Reported measurements

Task: give the experimental result for Ga.
Answer: Debye temperature 320 K

Q: What Debye temperature has been measured for Cu (fitted near half the Debye temperature, calorimetric)?
A: 310 K.